Values from experiment

Researchers measured CsNb6Cl12O2 and found that its monoclinic angle β is 101.6 °.
When BaZn(SeO3)2 (monoclinic) is measured, the monoclinic angle β is 96.671 °.
When PbSeO4 (monazite type) is measured, the monoclinic angle β is 103.14 °.
When Ca0.45Mg0.03Fe0.05Mn0.47SiO3 (johannsenite) is measured, the monoclinic angle β is 104.08 °.
When Cs3Cu8Se6 is measured, the monoclinic angle β is 106.04 °.
Researchers measured Sr2CaIrO6 (double perovskite) and found that its monoclinic angle β is 90.2 °.
Researchers measured Na2HPO4(H2O)12 (I2/c setting) and found that its monoclinic angle β is 108.88 °.
Researchers measured K0.57Cd0.742PS3(H2O)1.2 and found that its monoclinic angle β is 108.76 °.
When Na5Ca2Al(PO4)4 (monoclinic) is measured, the monoclinic angle β is 119.34 °.
Researchers measured HfTe3 (ZrSe3 type) and found that its monoclinic angle β is 97.98 °.
When SiO2 (α-moganite) is measured, the monoclinic angle β is 90.38 °.
When Cu10.4Bi12.6S24 (cuprobismutite) is measured, the monoclinic angle β is 100.2 °.
Researchers measured Ca3SiO5 (monoclinic, stabilised by dissolved Al2O3 and MgO) and found that its monoclinic angle β is 94.6 °.
Researchers measured Hg4(NO3)(PO4)(H2O) and found that its monoclinic angle β is 91.2 °.
When Pd0.89Ta2S5 (Nb2Pd0.71Se5 type) is measured, the monoclinic angle β is 104.48 °.
Researchers measured DyK(PO3)4 (type III) and found that its monoclinic angle β is 91 °.